Laboratory data

Task: give the experimental result for Yb (Fm-3m, fcc, 298 K).
Answer: Young's modulus 23.9 GPa